PbZr0.53Ti0.47O3 (film, perovskite, sol-gel film 0.5 um thick, annealed at 600 C) | experimental | static permittivity 425
LiNbO3 (film, <0001> textured polycrystalline film, 0.60 um, sputtered in Ar+O2, along c, 293 K) | experimental | static permittivity 29
Al2O3 (ceramic, at 1 MHz, 99.5 wt% Al2O3 sintered ceramic) | experimental | static permittivity 10.6
BaTiO3 (tetragonal perovskite, approximate, relatively low frequency, 298 K) | experimental | static permittivity 5000
BaTiO3 (constant stress (free), eps33, along c) | experimental | static permittivity 168
C (Fd-3m, diamond, low frequency) | experimental | static permittivity 5.7
SrTiO3 (298 K) | experimental | static permittivity 247
Ca(Li0.3333Nb0.6667)0.95Zr0.05O3 (ceramic, orthorhombic perovskite, at microwave frequency, oxygen-deficient O3-delta, sintered at 1150 C) | experimental | static permittivity 28.5
AlN (ceramic, at 8.5 GHz) | experimental | static permittivity 8.5
InSe (hexagonal, in the basal plane) | experimental | static permittivity 8.6
CaCO3 (calcite, directional average, 293 K) | experimental | static permittivity 8.2
Pb(Mg0.2367Nb0.4733Ti0.29)O3 (ceramic, doped with 2.5% Sm, eps33) | experimental | static permittivity 13000
ZnO (film, constant strain, sputtered on Si, along c) | experimental | static permittivity 10.9
K0.472625Na0.472625Li0.04975Ba0.005Sb0.04975Nb0.94525Ti0.005O3 (ceramic, perovskite, at 10 kHz) | experimental | static permittivity 1100
Ga2O3 (β, semi-insulating, 20 kHz to 1 MHz, along b, 298 K) | experimental | static permittivity 10.87
KH2AsO4 (constant stress, along c) | experimental | static permittivity 21
Pb2Nb2O7 (ceramic, distorted fluorite, rhombohedral, 673 K) | experimental | static permittivity 80
Pb0.45Ca0.55(Fe0.5Nb0.5)0.95Zr0.05O3 (ceramic, microwave frequency) | experimental | static permittivity 87
Ti0.9Zr0.1O2 (ceramic, at 4 GHz) | experimental | static permittivity 77
TiO2 (ceramic, at 1 MHz, 253 K) | experimental | static permittivity 101.5
Al2O3 (ceramic, at 1 MHz, 99% alumina, 298 K) | experimental | static permittivity 9.9
KMg3AlSi3O10(OH)2 (phlogopite, at 1 MHz) | experimental | static permittivity 6.5
Pb0.4Ca0.6(MgNb2)0.33Sn0.01O3 (ceramic, at microwave frequency) | experimental | static permittivity 65
Bi1.48Nb0.52O3.52 (ceramic, microwave frequency, sintered at 900 C) | experimental | static permittivity 86